Laboratory data

By experiment, one obtains for CePt5 a Néel temperature of 1 K. By experiment, one obtains for MnPS3 (C2/m) a Néel temperature of 78 K. By experiment, one obtains for CoGeO3 (Pbca, orthopyroxene, approximate) a Néel temperature of 32 K. By experiment, one obtains for TbSb a Néel temperature of 15 K. Measurements on LaCrO3 (Pnma, orthorhombic perovskite, Pnma) yield a Néel temperature of 282 K. Measurements on Sc2FeIr5B2 (approximate) yield a Néel temperature of 190 K. Measurements on NpAs2 (P4/nmm, ZrSiS type, ferromagnetic below 18 K) yield a Néel temperature of 52 K. By experiment, one obtains for CuCrO2 (R-3m, polycrystal, delafossite) a Néel temperature of 24 K. By experiment, one obtains for GdS (Fm-3m) a Néel temperature of 50 K. By experiment, one obtains for AgCrO2 (delafossite, 120-degree spin structure) a Néel temperature of 21 K. By experiment, one obtains for PrMnSi2 (TbFeSi2 type, Pr sublattice ordering; Mn sublattice ferromagnetic above this) a Néel temperature of 35 K. By experiment, one obtains for DyBe13 a Néel temperature of 9 K.